Reported measurements

Experiments find that FeO (approximate) has a melting point of 1640 K.